Reported measurements

## FeOOH (powder, goethite, against alpha-Fe at room temperature; mineral in coal, gamma-irradiated 1800 Gy, for Fe, 90 K)
Experimental results
isomer shift: 0.49 mm/s

## Fe5Ge3 (P63/mmc, B8_2, 2a site, relative to iron, for Fe, 520 K)
Experimental results
isomer shift: 0.13 mm/s

## FeSiO3 (P21/c, powder, clinoferrosilite, M2 site, Fe2+, relative to alpha-Fe, in diamond anvil cell at zero pressure, for Fe, 298 K)
Experimental results
isomer shift: 1.1 mm/s

## Si (substitutional Fe impurity, against alpha-Fe, for Fe, 298 K)
Experimental results
isomer shift: -0.03 mm/s

## K4Os(CN)6 (189Os 36.2 keV transition, relative to 189Ir metal source, for Os)
Experimental results
isomer shift: 0.89 mm/s

## Gd2Fe14C (relative to alpha-Fe, 16k1 site, for Fe, 4.2 K)
Experimental results
isomer shift: 0.15 mm/s

## Np (α, 237Np, site I, against NpO2, for Np, 4.2 K)
Experimental results
isomer shift: 2 mm/s

## K3RuCl6 (relative to Ru metal, for Ru, 4.2 K)
Experimental results
isomer shift: -0.35 mm/s

## Na3H2IO6 (127I, relative to I-, for I)
Experimental results
isomer shift: 1.2 mm/s

## CsSbF6 (relative to CaSnO3 source, for Sb, 4.2 K)
Experimental results
isomer shift: 2.6 mm/s

## Cs2(AuCl2)(AuBr4) (powder, Au(III) site; reference stated as -1.276 mm/s shift relative to alpha-Fe, for Au, 16 K)
Experimental results
isomer shift: 1.4 mm/s

## Fe3O4 (against stainless steel source; Fe(II), for Fe, 85 K)
Experimental results
isomer shift: 1.1 mm/s

## Fe83P6B11 (amorphous, average, relative to pure iron, for Fe, 298 K)
Experimental results
isomer shift: 0.1 mm/s

## Fe3O4 (Fd-3m, spinel, against alpha-Fe at RT; B-site Fe2.5+, surface layers of bulk sample, for Fe)
Experimental results
isomer shift: 0.67 mm/s

## CaFe3Si2O8(OH) (ilvaite, Fe2+ at B site, relative to alpha-Fe, for Fe, 425 K)
Experimental results
isomer shift: 1 mm/s

## EuB6 (153Eu 103-keV transition, relative to Eu2O3, for Eu, 4.2 K)
Experimental results
isomer shift: 16 mm/s

## Fe2O3 (film, hematite, against alpha-Fe, sample A1, for Fe, 298 K)
Experimental results
isomer shift: 0.36 mm/s

## Cs2(AuCl2)(AuBr4) (powder, Au(I) site; reference stated as -1.276 mm/s shift relative to alpha-Fe, for Au, 16 K)
Experimental results
isomer shift: 0.47 mm/s

## CaFe3Si2O8(OH) (ilvaite, Fe2+ at A site, relative to alpha-Fe, for Fe, 295 K)
Experimental results
isomer shift: 0.97 mm/s

## CsI (relative to ZnTe, 129I centre shift, for I)
Experimental results
isomer shift: -0.37 mm/s

## TeCl4 (against I/Cu source, for Te)
Experimental results
isomer shift: 1.1 mm/s

## FePO4(H2O)2 (phosphosiderite, Fe3+, doublet of 59% area, relative to room-temperature alpha-Fe, for Fe)
Experimental results
isomer shift: 0.45 mm/s

## LaIr2 (against V(Os) source, for Ir)
Experimental results
isomer shift: 0.78 mm/s

## RbFeF4 (α, relative to α-Fe at room temperature, for Fe, 296 K)
Experimental results
isomer shift: 0.45 mm/s